Measured properties

| compound | Schottky barrier for electrons [meV], experimental |
|---|---|
| MoS2 (monolayer, approximate, transistor contact, with Al) | 50 |